Values from experiment

[experimental] Ni8.5As3O16 (R-3m, aerugite): unit cell = a = 5.951 Å, c = 27.568 Å
[experimental] CoAs3 (Im-3, skutterudite, 298 K): unit cell = a = 8.206 Å
[experimental] Fe (ground state): unit cell = a = 2.86 Å
[experimental] BC4N (hexagonal): unit cell = a = 2.47 Å, c = 10.9 Å
[experimental] IrAsS (pyrite-type derivative, 298 K): unit cell = a = 5.791 Å
[experimental] Ba5Pb3 (I4/mcm, Cr5B3 type): unit cell = a = 9.038 Å, c = 16.843 Å
[experimental] LaMn0.9Li0.1O3 (ceramic, rhombohedral, nominal composition, hexagonal axes, sintered at 1300 C): unit cell = a = 5.524 Å, c = 13.305 Å
[experimental] Cu2FeSiS4 (orthorhombic): unit cell = c = 6.141 Å
[experimental] Cu2Te (Fm-3m, anti-CaF2 type): unit cell = a = 6.11 Å
[experimental] Si3N4 (β): unit cell = a = 7.61 Å, c = 2.92 Å
[experimental] TaSe2 (P63/mmc, 2H (C27)): unit cell = a = 3.436 Å
[experimental] Dy2O2Bi (I4/mmm, film, ThCr2Si2 type, epitaxial on CaF2 (001), probable incidental F substitution): unit cell = a = 3.876 Å, c = 13.115 Å
[experimental] CsAl(NH2)4 (tetragonal): unit cell = a = 7.57 Å, c = 5.36 Å
[experimental] KN3 (body-centred tetragonal): unit cell = a = 6.091 Å, c = 7.056 Å
[experimental] FeCr2O4 (Fd-3m, powder, spinel, crystallite size 80 nm): unit cell = a = 8.378 Å
[experimental] Mn5(PO4)2(OH)4 (arsenoclasite type): unit cell = a = 9.11 Å, b = 18.032 Å, c = 5.692 Å
[experimental] Gd4CoB13 (P4/mnc, 298 K): unit cell = a = 7.378 Å, c = 6.998 Å
[experimental] NaNdSi6O13(OH)2(H2O): unit cell = a = 30.87 Å, b = 7.387 Å, c = 7.12 Å
[experimental] FeOOH (δ, CdI2 type): unit cell = a = 2.95 Å, c = 4.53 Å
[experimental] KMnF3 (Pm-3m, cubic perovskite, 298 K): unit cell = a = 4.191 Å
[experimental] Ag0.9698Ge0.0302 (solid solution, 3.02 at-% Ge): unit cell = a = 4.086 Å
[experimental] NdGdFe16CoN2.8 (R-3m, powder, Th2Zn17 type, 298 K): unit cell = a = 8.869 Å, c = 12.47 Å
[experimental] CaAl2(PO4)2(OH)2(H2O) (gatumbaite, monoclinic): unit cell = a = 6.907 Å, b = 5.095 Å, c = 10.764 Å
[experimental] K2PdCl6 (Fm-3m, K2PtCl6 type): unit cell = a = 9.637 Å
[experimental] Fe2Al5 (orthorhombic): unit cell = a = 7.68 Å, b = 6.4 Å, c = 4.2 Å
[experimental] Co9S8 (Fm-3m, pentlandite): unit cell = a = 9.923 Å
[experimental] Gd2Fe3Si5 (P4/mnc, Sc2Fe3Si5 type): unit cell = a = 10.47 Å, c = 5.513 Å
[experimental] CePO4 (CePO4 type (hexagonal)): unit cell = a = 7.07 Å, c = 6.45 Å
[experimental] Pb3(PS4)2 (P213, cubic): unit cell = a = 10.925 Å
[experimental] Ce3Os4Ge13 (Pm-3n, Pr3Rh4Sn13 type): unit cell = a = 9.074 Å
[experimental] ErInAu (P-62m, powder, Fe2P type): unit cell = a = 7.68 Å, c = 3.83 Å
[experimental] Na2S2 (β, Li2O2 type, hP8): unit cell = a = 4.494 Å, c = 10.228 Å